composition & method & monoclinic angle β [°] \\
\hline
Se5S3 (alpha-selenium type, monoclinic, approximate composition, prepared from S:Se = 1:1) & experiment & 90.96 \\
FeZr(PO4)2(H2O)4 (mahlmoodite) & experiment & 94.8 \\
Ca4K4(P4O12)3(H2O)8 & experiment & 89.31 \\
Ti(HPO4)2(H2O) (powder, α) & experiment & 110.2 \\
MnSO4(H2O)7 (mallardite) & experiment & 105.6 \\
Cu1.85Ag0.60Pb0.70Bi4.40S9 (cupromakovickyite) & experiment & 100.07 \\
K0.455Na0.455Li0.09Nb0.91Bi0.09O3 (ceramic, perovskite, monoclinic cell) & experiment & 90.35 \\
Cs2Ge4Se10 (monoclinic) & experiment & 91.697 \\